As measured, Al (film, at 10000 nm, fresh vacuum-evaporated surface) is found to have a reflectance of 98 %.
As measured, Ni (at 300 nm, fcc) is found to have a reflectance of 41.3 %.
Cu3VS4 (P-43m, at 700 nm, sulvanite) was studied experimentally, and its reflectance equals 30.6 %.
As measured, Fe3O4 (at 546 nm, magnetite, natural mineral) is found to have a reflectance of 19.8 %.